Experimental results

compound & method & Young's modulus [GPa] \\
\hline
MoSi2 & experiment & 440 \\
Si (film, polycrystalline (polysilicon) MEMS film) & experiment & 137 \\
WC (298 K) & experiment & 648 \\
Ca & experiment & 22.6 \\
Pb (low-temperature limit) & experiment & 30.34 \\
Be (fiber) & experiment & 300 \\
LaB6 (298 K) & experiment & 479 \\
Ni (fcc) & experiment & 209 \\
Bi6Cu2Se3.2Cl0.8O6 (polycrystal) & experiment & 58.2 \\
SiO2 (amorphous, fused silica) & experiment & 69.63 \\
Zr85Si15 (amorphous) & experiment & 81 \\
C (P63/mmc, graphite, along c) & experiment & 36 \\
Al (film, micromachined tensile device) & experiment & 74.6 \\
Fe (polycrystal, cold-worked pure iron particles in compacted powder, mean over indentation depths) & experiment & 217 \\
SiC (ceramic, α (mainly 6H), pressureless sintered with B, residual graphite, density 3.163 g/cm3) & experiment & 423 \\
SiO2 (amorphous, fused silica, flame hydrolysis (wet), Type III) & experiment & 72 \\
CaF2 (ceramic) & experiment & 89.8 \\
Ti3Al (polycrystal, powder metallurgy, single-phase, Ti-15.2Al, 298 K) & experiment & 147.2 \\
Zn (angle as printed, along 70.2°) & experiment & 123.77 \\
Mo (1143 K) & experiment & 270 \\
TaBe12 (266 K) & experiment & 310 \\
Ir (static, in tension) & experiment & 517 \\
Cu (high purity, without considerable cold work) & experiment & 115 \\
Ag (film, evaporated film) & experiment & 76 \\